| formula | hole mass [m_e], lab-measured |
|---|---|
| GaN (zincblende, wurtzite, 300 K) | 0.6 |
| Ge (averaged mass) | 0.37 |